Reported measurements

| compound | unit cell, lab-measured |
|---|---|
| CuBiSe2 (fcc) | a = 5.69 Å |
| LuRh2 (Fd-3m, C15 Cu2Mg type) | a = 7.412 Å |
| Cu3SbS4 (famatinite) | a = 5.384 Å, c = 10.77 Å |
| Mn2P2O7 (powder, monoclinic) | a = 6.64 Å, b = 8.58 Å, c = 4.54 Å |
| TiHg (P4/mmm, AuCu (L1_0) type) | a = 3.009 Å, c = 4.041 Å |
| TlTb3C (Pm-3m, cubic antiperovskite) | a = 4.913 Å |
| TbNi4B (P6/mmm, 298 K) | c = 6.951 Å |
| CuSm3SiS7 (hexagonal) | a = 10 Å |
| Ca (Fm-3m, fcc) | a = 5.575 Å |
| Ag2S (Im-3m, argentite) | a = 4.86 Å |
| (NH4)2(UO2)2(PO4)2(H2O)6 (P4/ncc, uramphite) | a = 7.02 Å, c = 18.08 Å |
| Ti66.6Al21.5Nb10.2Si1.7 (P63/mmc, α2, phase within two-phase alloy, composition by EDS, along a) | a = 5.79 Å |
| Mg3Si2O5(OH)4 (antigorite, orthorhombic six-layer cell) | a = 5.305 Å, b = 9.189 Å, c = 42.75 Å |
| (NH4)4HPMo11NiO39 (powder, monoclinic) | a = 20.072 Å, b = 11.559 Å, c = 18.778 Å |
| Sr2Nb5O9 (P4/mmm) | a = 4.141 Å, c = 12.044 Å |
| CdSe2 (Pa-3, pyrite type, high-pressure phase) | a = 6.615 Å |
| Ag (Fm-3m, fcc) | a = 4.079 Å |
| CuAl2 (θ' (tetragonal), metastable precipitate in Al-Cu alloy, composition close to CuAl2) | a = 4.04 Å, c = 5.8 Å |
| Na6Pb3(PS4)4 (β, cubic) | a = 13.73 Å |
| CoZn (P4132, A13) | a = 6.319 Å |
| DyNi0.25Ga1.75 (P63/mmc, CaIn2 type) | a = 4.318 Å, c = 7.401 Å |
| LaNi5H0.26 (P6/mmm) | a = 5.025 Å, c = 3.988 Å |
| SmInAu (P-62m, powder, Fe2P type) | a = 7.71 Å |
| NbS2 (hexagonal, three-layer) | a = 3.33 Å, c = 17.81 Å |
| CaIrO3 (post-perovskite, 298 K) | a = 3.147 Å, b = 9.866 Å, c = 7.302 Å |
| Hg2(H2PO4)2 (P21/n setting) | c = 4.728 Å |
| (NH4)2PdCl6 (cubic) | a = 9.81 Å |
| K2CoF4 (I4/mmm, K2NiF4 type) | a = 4.073 Å, c = 13.087 Å |
| La0.72Y0.57Sc2.71(BO3)4 (R32, huntite type) | a = 9.774 Å, c = 7.944 Å |
| Fe2B (I4/mcm, film, boride layer on iron, 60 um depth) | a = 5.12 Å |
| CaZn5 (hexagonal) | a = 5.416 Å, c = 4.191 Å |
| Ti0.958Mo0.042 (α″ martensite (orthorhombic)) | a = 2.994 Å, c = 4.644 Å |